Laboratory data

- AgI (II, to rock-salt modification III, 298 K): transition pressure (measured) 0.29 GPa
- ZnS (on increasing pressure, 298 K): transition pressure (measured) 15 GPa
- Bi (V, to Bi VI): transition pressure (measured) 7.7 GPa
- TiO2 (P42/mnm, rutile, to high-pressure phase, under shock loading, single shot, along [001]): transition pressure (measured) 34 GPa
- Sc2O3 (Ia-3, C-type, to B-type monoclinic, on compression): transition pressure (measured) 36 GPa
- CdTe (Cmcm, to uncharacterised structure, on pressure increase, 298 K): transition pressure (measured) 42 GPa
- BaSiO3 (R-3m, 9R perovskite, to 6H perovskite, approximate): transition pressure (measured) 40 GPa
- TiO2 (P42/mnm, rutile, to columbite (alpha-PbO2 type), on compression, 20-30 um grains): transition pressure (measured) 10 GPa
- CuGaO2 (R-3m, delafossite, to unresolved structure): transition pressure (measured) 26 GPa
- La (Fm-3m, β (fcc, Cu type), to δ): transition pressure (measured) 7 GPa
- MnF2 (low-pressure to high-pressure form, 298 K): transition pressure (measured) 0.93 GPa
- GaP (F-43m, zincblende, to beta-Sn type, onset on loading, 298 K): transition pressure (measured) 22 GPa
- AlN (ZnS type, to NaCl or NiAs type (coordination 4 to 6)): transition pressure (measured) 17 GPa